Reported measurements

## CeRh3 (Pm-3m, Cu3Au type)
Lab-measured results
unit cell: a = 4.04 Å

## HfPd3 (P63/mmc, TiNi3 type)
Lab-measured results
unit cell: a = 5.61 Å, c = 9.21 Å

## USbTe (P4/nmm, ZrSiS type)
Lab-measured results
unit cell: a = 4.32 Å, c = 9.06 Å